{"formula": "Ag2O (film, 6.4e+18 carriers per cm³, p-type, reactively sputtered film, Hall)", "source": "measured", "hole mobility [cm²/(V s)]": 71.4}
{"formula": "ZnSe (film, 1.8e+17 carriers per cm³, p-type, N-doped epilayer, Hall, 293 K)", "source": "measured", "hole mobility [cm²/(V s)]": 33.7}
{"formula": "AlSb (purest material available, drift, 300 K)", "source": "measured", "hole mobility [cm²/(V s)]": 420}
{"formula": "Se (amorphous, film, stabilized a-Se, vacuum deposited, drift)", "source": "measured", "hole mobility [cm²/(V s)]": 0.12}
{"formula": "GaSb (300 K)", "source": "measured", "hole mobility [cm²/(V s)]": 1000}
{"formula": "Bi0.75Ba0.25CuSeO (polycrystal, 1.2e+21 carriers per cm³, heavily Ba-doped, approximate value)", "source": "measured", "hole mobility [cm²/(V s)]": 2.1}
{"formula": "Tl9BiTe6 (I4/mcm, polycrystal, 5e+19 carriers per cm³, Hall, 300 K)", "source": "measured", "hole mobility [cm²/(V s)]": 25}
{"formula": "C (Fd-3m, diamond, drift, 298 K)", "source": "measured", "hole mobility [cm²/(V s)]": 2100}
{"formula": "Mg0.10Zn0.90O (P63mc, film, 2.4e+17 carriers per cm³, wurtzite, p-type, MOCVD film on sapphire)", "source": "measured", "hole mobility [cm²/(V s)]": 1.11}